Laboratory data

compound, source, melting point [K]
CsCl, measured, 919.15
LiNbO3, measured, 1523